Reported measurements

## YSr2Cu2.78Fe0.01(PO4)0.21O7 (Pmmm, polycrystal, species A, fourfold planar Cu(1) site, for Fe, 298 K)
Measured results
quadrupole splitting: 2.01 mm/s

## FeSiO3 (pyroxene, octahedral Fe2+, smaller-splitting site, for Fe, 77 K)
Measured results
quadrupole splitting: 2 mm/s

## Fe2Si2O6 (Pbca, orthoferrosilite, M1 site, approximate, for Fe, 298 K)
Measured results
quadrupole splitting: 2.5 mm/s

## CoFeF5(H2O)2 (Fe3+ site, for Fe, 77 K)
Measured results
quadrupole splitting: 0.54 mm/s

## Fe2TiO4 (spinel, Fe2+, sites not distinguished, for Fe, 298 K)
Measured results
quadrupole splitting: 1.91 mm/s

## LiFeSnO4 (P63mc, powder, low-temperature hexagonal form, for Fe, 295 K)
Measured results
quadrupole splitting: 0.756 mm/s

## Fe2O3 (powder, hematite, magnetic sextet, in airborne particles, for Fe, 298 K)
Measured results
quadrupole splitting: 0.21 mm/s

## Gd2Fe14B (4e site, for Fe, 298 K)
Measured results
quadrupole splitting: 0.73 mm/s

## Fe2P (Fe_II site, paramagnetic state, for Fe, 300 K)
Measured results
quadrupole splitting: 0.42 mm/s

## FeTiO3 (R-3, ilmenite, ilmenite component in lunar rock, for Fe, 295 K)
Measured results
quadrupole splitting: 0.68 mm/s

## Fe3(PO4)2(OH)3(H2O)5 (ferristrunzite, Fe3+, 72% area, natural mineral, for Fe, 298 K)
Measured results
quadrupole splitting: 0.76 mm/s

## LaFe4P12 (Im-3, filled skutterudite, for Fe, 77 K)
Measured results
quadrupole splitting: 0.33 mm/s

## Nd1.107Fe4B4 (for Fe, 300 K)
Measured results
quadrupole splitting: 0.582 mm/s

## TmFe4B (6i site, 3 B neighbours, for Fe, 300 K)
Measured results
quadrupole splitting: 0.2 mm/s

## Bi0.8La0.2FeO3 (ceramic, sextet 1, magnetically ordered, printed negative, for Fe, 298 K)
Measured results
quadrupole splitting: 0.0269 mm/s

## CaTi0.70Fe0.30O2.85 (tetrahedral site, for Fe, 295 K)
Measured results
quadrupole splitting: 1.47 mm/s